Task: give the experimental result for CrN (film, vacuum-arc coating, 0.5 kV pulsed bias).
Answer: Young's modulus 195 GPa

Q: What Young's modulus has been measured for Si3N4 (whisker, along its axis)?
A: 310 GPa.

Q: What Young's modulus has been measured for Ba8Al15Si31 (sample A, density 3.196 g/cm3, 298 K)?
A: 97.75 GPa.

Q: What Young's modulus has been measured for Cu (along [111])?
A: 196 GPa.